Zn2TiO4 is a wide-gap material with a band gap of 3.44 eV.

ZnCd4Te5's band gap is around 1.64 eV.